Reported measurements

Al2O3 (R-3c, at 589 nm, corundum, least principal value) by measurement -> refractive index 1.76
AgBr (at 550 nm) by measurement -> refractive index 2.27
Cu(UO2)2(PO4)2(H2O)11 (I4/mmm, at 589 nm, torbernite, along c) by measurement -> refractive index 1.582
AlPO4 (at 589 nm, quartz type, in the basal plane) by measurement -> refractive index 1.523
SiO2 (amorphous, at 600 nm, fused quartz) by measurement -> refractive index 1.457
C (Fd-3m, diamond, infrared material) by measurement -> refractive index 2.4
Sr5(PO4)3F (at 589 nm, hexagonal, along c) by measurement -> refractive index 1.619
LiTaO3 (at 600 nm, rhombohedral perovskite, in the basal plane, 298 K) by measurement -> refractive index 2.183
MgAl2(SO4)4(H2O)22 (at 589 nm, pickeringite, monoclinic, middle principal value) by measurement -> refractive index 1.48
Ba6Ca6Mg(CO3)13 (R-3, at 589 nm, benstonite, along c) by measurement -> refractive index 1.527
K2H2P2O6(H2O)2 (at 589 nm, least principal value, 298 K) by measurement -> refractive index 1.4893
Co(ClO4)2(H2O)6 (at 589 nm, middle principal value) by measurement -> refractive index 1.51